V11Ge8 is metallic, so its band gap is 0 eV.

What is the band gap of IrV2? It has none, as it is a metal.